Experiments find that CoFe (Pm-3m, polycrystal, CsCl, for Fe, 928 to 995 K) has an activation energy of diffusion of 556.8 kJ/mol.

Experiment gives Zr (P63/mmc, α, for Co, along c, 860 to 990 K) an activation energy of diffusion of 191.2 kJ/mol.